Ca2SnO4 has a 5.05 eV energy gap.

BiOBr is characterized by an energy gap of around 2.75 eV.